Values from experiment

- Fe2.5Mn0.5Si (A,C site, second of three resolved fields, for Fe, 77 K): hyperfine field (measured) 160 kOe
- Rh2CoSn (Sn site, for Sn, 77 K): hyperfine field (measured) 52 kOe
- Ni (Ni-61 nucleus, using revised nuclear moment 0.746 nm; field negative, for Ni): hyperfine field (measured) 75 kOe
- Fe3Si (Fe(II) site, for Fe, 85 K): hyperfine field (measured) 205 kOe
- TmMn2 (P63/mmc, C14, for Mn, 1.4 K): hyperfine field (measured) 12 kOe
- Fe2O3 (α, Fe3+, for Fe, 298 K): hyperfine field (measured) 520 kOe
- Mn1.98Fe0.02Sb (Fe on Mn site, above spin-flop transition, spins parallel to c, for Fe, 300 K): hyperfine field (measured) 79.4 kOe
- Eu2PdSi3 (AlB2-type hexagonal, R1 (2b) site, saturation, for Eu): hyperfine field (measured) 414 kOe
- Mn0.2Zn0.8Fe2O4 (B site, fitted pattern 4, in 50 kOe applied field, for Fe, 4.2 K): hyperfine field (measured) 446 kOe
- Zn0.2Fe2.8O4 (Fd-3m, polycrystal, spinel, B (octahedral) site, for Fe, 298 K): hyperfine field (measured) 454 kOe
- CoO (at Fe3+ probe ions, for Fe, 243 K): hyperfine field (measured) 426 kOe
- Ni (dilute Cu solute in Ni host, for Cu, 290 K): hyperfine field (measured) 47.2 kOe
- Ti0.5Fe2.5O4 (Fd-3m, spinel, A site Fe3+, subspectrum 1, for Fe, 298 K): hyperfine field (measured) 447 kOe
- Pr (maximum of sinusoidally modulated field, ordered half of spins, for Pr, 4.2 K): hyperfine field (measured) 860 kOe
- Pd2MnSb (Fm-3m, polycrystal, L2_1, dilute Sn probe, 1% substituted for Sb; annealed 3 days at 700 °C, for Sn, 4.2 K): hyperfine field (measured) 220 kOe
- Fe2O3 (R-3c, powder, α (hematite), hematite phase in coal ash prepared at 750 °C in air, for Fe): hyperfine field (measured) 515 kOe
- Mn2Sn (for Mn, 82 K): hyperfine field (measured) 237 kOe
- Lu3Fe5O12 (ceramic, garnet, Lu site, nuclear quadrupole interaction neglected, corrected for rare-earth impurities, for Lu): hyperfine field (measured) 130 kOe
- FeNi3 (Pm-3m, AuCu3 type, Fe site in perfectly ordered state, from line-profile fit, for Fe): hyperfine field (measured) 279 kOe
- CuFe2O4 (ceramic, cubic, site not resolved, quenched from 1000 C, for Fe, 298 K): hyperfine field (measured) 471 kOe
- Mn0.59Fe2.41O4 (for Fe): hyperfine field (measured) 477 kOe
- Ni0.1Fe2.9O4 (Fd-3m, polycrystal, spinel, A (tetrahedral) site, for Fe, 298 K): hyperfine field (measured) 490 kOe
- Sr3Fe2O6.9 (for Fe, 4 K): hyperfine field (measured) 279 kOe
- SmFe11Ti (I4/mmm, ThMn12 type, average over sites, approximate, composition converted from weight percent, for Fe, 298 K): hyperfine field (measured) 250 kOe